Experimental results

formula	heat capacity (lab-measured) [J/(mol K)]
Zr	25.97
Pr (hexagonal, 298 K)	27.2
Ge (298 K)	23.37
FeCl2 (298 K)	76.35
Fe2SiO4 (Pnma, fayalite (olivine))	136
Cs (Im-3m, bcc, 298 K)	32
Th (at STP)	29.2
VO (Fm-3m, NaCl type, 298.15 K)	45.501